Laboratory data

[measured] Pu (298 K): standard entropy = 13 cal/(mol K)
[measured] Na2B4O7 (amorphous, 298 K): standard entropy = 46 cal/(mol K)
[measured] Sn (α, 298 K): standard entropy = 11 cal/(mol K)
[measured] NbC0.98 (298.15 K): standard entropy = 8.3 cal/(mol K)
[measured] GeP (298.15 K): standard entropy = 15 cal/(mol K)
[measured] MgO (periclase, macrocrystal, 298.15 K): standard entropy = 6.4 cal/(mol K)
[measured] Gd2(SO4)3(H2O)8 (298 K): standard entropy = 159 cal/(mol K)
[measured] Se (hexagonal (grey, metallic)): standard entropy = 10 cal/(mol K)
[measured] ZnS (P63mc, wurtzite, 298 K): standard entropy = 14 cal/(mol K)
[measured] GeI4 (298.15 K): standard entropy = 65 cal/(mol K)
[measured] UAl3 (298 K): standard entropy = 32 cal/(mol K)
[measured] CrCl3 (298 K): standard entropy = 29 cal/(mol K)